Reported measurements

| formula | thermal conductivity [W/(cm K)], experimental |
|---|---|
| C (graphite, pyrolytic graphite, oriented crystallites, in the basal plane) | 2 |
| CsBr (367.5 K) | 0.00776 |
| Co (hexagonal) | 0.89 |
| W (1000 K) | 1.2 |
| Al (Fm-3m, fcc, 99.97% purity, 273 to 373 K) | 2.177 |
| Al (500 K) | 2.38 |
| Co (4.2 K) | 0.54 |
| Al2O3 (ceramic, sintered, 99.5% purity) | 0.35 |
| Ti (α (hexagonal)) | 0.15 |
| KCl (400 K) | 0.0464 |
| MgO (500 K) | 0.27 |
| PbSe0.5Te0.5 (lattice part) | 0.009 |
| Sn (high-purity, 300 K) | 0.666 |
| Mg0.99Ni0.01O (ceramic, solid solution, corrected to zero porosity, 895.2 K) | 0.102 |
| S (orthorhombic, along c, 92 K) | 0.0054 |
| AlN (grown by sublimation, 300 K) | 2.85 |